The band gap of BiPd2 is 0 eV, as it is metallic. For UPd2Si2, the band gap is zero.